Reported measurements

composition	work function (measured) [eV]
Ti (polycrystal)	3.9
Gd (polycrystal, 300 K)	3.075
Al (average of literature values)	4.2
W (film, evaporated, ordered state)	4.66